Reported measurements

Measurements on Zr (P63/mmc, hcp, in the basal plane, 293 K) yield a linear thermal expansion coefficient of 5.5 10⁻⁶/K. By experiment, one obtains for NaTl (550 K) a linear thermal expansion coefficient of 88 10⁻⁶/K. Measurements on Ag (heavily rounded value) yield a linear thermal expansion coefficient of 20 10⁻⁶/K. Measurements on Sr (Fm-3m, fcc) yield a linear thermal expansion coefficient of 20 10⁻⁶/K.